Reported measurements

VF2 (rutile type, the four equal bonds of the octahedron, for V-F) was studied experimentally, and its bond length equals 2.1 Å.
LiF (Fm-3m, rocksalt, for Li-F, 293 K) was studied experimentally, and its bond length equals 2 Å.
As measured, Ca2PO4Cl (Pbcm, average, Ca on Cs site, for Ca-Cl) is found to have a bond length of 2.9 Å.
SiO2 (coesite, for Si-O) was studied experimentally, and its bond length equals 1.6 Å.
As measured, CsCl (β, NaCl type, for Cs-Cl) is found to have a bond length of 3.5 Å.
As measured, Eu2O3 (Ia-3, Tl2O3 type, for Eu-O) is found to have a bond length of 2.3 Å.
As measured, La2Mo2O9 (P213, β, Mo-O(1) bond, average, for Mo-O) is found to have a bond length of 1.8 Å.
In2O3 (R-3c, corundum, shorter of two distances in InO6 octahedron, for In-O) was studied experimentally, and its bond length equals 2.1 Å.